Measured properties

Experiment gives TmB22C2N (trigonal) a unit cell of a = 5.631 Å, c = 44.737 Å.